Laboratory data

Gd2O2SO4 (C2/c, powder, monoclinic C2/c, shortest of several RE-O distances, for Gd-O) by measurement -> bond length 2.3 Å
Sr(BrO3)2(H2O) (C2/c, for O-H) by measurement -> bond length 0.94 Å
Pu (ε, bcc, for Pu-Pu) by measurement -> bond length 3.1 Å
Tc8Br13(H2O)2 (P21/c, bridging Br, for Tc-Br) by measurement -> bond length 2.5 Å
MnS (P63mc, γ, wurtzite, for Mn-S) by measurement -> bond length 2.4 Å
Gd2Cl2C2 (for C-C) by measurement -> bond length 1.3 Å
VO2 (distorted rutile, short distance within V-V pairs, alternating with longer one, for V-V, 298 K) by measurement -> bond length 2.6 Å
Zn (P63/mmc, hcp, within hexagonal layer, for Zn-Zn) by measurement -> bond length 2.7 Å
ThAl3 (P63/mmc, powder, Ni3Sn type, for Al-Al) by measurement -> bond length 2.6 Å
Ca5Si6O16(OH)2(H2O)7 (14 A tobermorite, MDO2 polytype, average over Ca-O polyhedra, refined structure, for Ca-O) by measurement -> bond length 2.4 Å
Pb9Sb8S21 (semseyite, shortest bond, third Sb site, for Sb-S) by measurement -> bond length 2.4 Å
NaAuCl4(H2O)2 (Pnma, orthorhombic, for Au-Cl) by measurement -> bond length 2.3 Å